Laboratory data

Q: What unit cell has been measured for Ni3Ta (polycrystal, orthorhombic, phase within multiphase Ni-Al-Ta alloy, dissolves about 2-3 at.% Al)?
A: b = 4.25 Å.

Q: What unit cell has been measured for Co2Si (Co2Si type)?
A: a = 7.09 Å, b = 4.91 Å, c = 3.73 Å.

Task: give the experimental result for Ba(Tm0.5Ta0.5)O3 (perovskite, (NH4)3FeF6 structure).
Answer: unit cell a = 8.41 Å

Q: What unit cell has been measured for La2K3(NO3)9 (powder, cubic, Ce2K3(NO3)9 type)?
A: a = 13.66 Å.